EuCr0.5Fe0.5O3 by measurement -> Néel temperature 234 K
H2IrCl6(H2O)6 by measurement -> Néel temperature 2.32 K
YbPd (Pm-3m, polycrystal, CsCl-type, zero field; further first-order magnetic transition at 0.6 K) by measurement -> Néel temperature 1.9 K
Ni(IO3)2(H2O)2 by measurement -> Néel temperature 3.08 K
HoCu6Al6 (I4/mmm, ThMn12 type) by measurement -> Néel temperature 1.9 K
Ho (P63/mmc, hcp, onset of spiral antiferromagnetic order) by measurement -> Néel temperature 131 K
Ba2YRuO6 (double perovskite) by measurement -> Néel temperature 37 K
CeCoIn4.925Cd0.075 (P4/mmm, HoCoGa5 type) by measurement -> Néel temperature 3.7 K
EuFe2As2 (Fe sublattice SDW order, with structural transition) by measurement -> Néel temperature 190 K
RbFeBr3 (P63cm, KNiCl3 type, upper of two transitions, to partially disordered phase, zero field) by measurement -> Néel temperature 5.6 K
Mn0.3Fe0.7Ge (P213, B20, helimagnetic ordering temperature) by measurement -> Néel temperature 210 K
Mn0.79V0.23O (Fm-3m, NaCl type) by measurement -> Néel temperature 175 K